Measurements on CaCO3 (R-3c, calcite, Hill average of single-crystal stiffnesses, 298 K) yield a longitudinal speed of sound of 6.609 km/s.
By experiment, one obtains for H2O (P63/mmc, ice Ih, 223.15 K) a longitudinal speed of sound of 3.98 km/s.
By experiment, one obtains for Hf a longitudinal speed of sound of 3.86 km/s.
By experiment, one obtains for SiO2 (α-quartz, along [110], 298 K) a longitudinal speed of sound of 5.88 km/s.
Measurements on KBr (along [111], 293 K) yield a longitudinal speed of sound of 2.84 km/s.
By experiment, one obtains for KMgF3 (polycrystal, perovskite structure) a longitudinal speed of sound of 6.62 km/s.
By experiment, one obtains for Y3Al5O12 a longitudinal speed of sound of 8.6 km/s.
Measurements on Sm (293 K) yield a longitudinal speed of sound of 2.875 km/s.
Measurements on MgF2 (P42/mnm, polycrystal, rutile, 298 K) yield a longitudinal speed of sound of 7.41 km/s.
Measurements on SrO (Hill average of single-crystal elastic constants, 300 K) yield a longitudinal speed of sound of 5.674 km/s.
Measurements on CdTiO3 (polycrystal, perovskite structure, bulk density 6.11 g/cm3) yield a longitudinal speed of sound of 7.36 km/s.
Measurements on CaCO3 (calcite) yield a longitudinal speed of sound of 6.66 km/s.
By experiment, one obtains for CdTiO3 (polycrystal, perovskite structure, bulk density 6.331 g/cm3) a longitudinal speed of sound of 7.22 km/s.
Measurements on Mg2GeO4 (Pnma, polycrystal, olivine structure, bulk density 3.97 g/cm3) yield a longitudinal speed of sound of 7.4 km/s.
By experiment, one obtains for NaF (Fm-3m, polycrystal, NaCl structure, derived from elastic constants and density, VRH average) a longitudinal speed of sound of 5.663 km/s.
Measurements on CaCO3 (R-3c, calcite, along c) yield a longitudinal speed of sound of 5.54 km/s.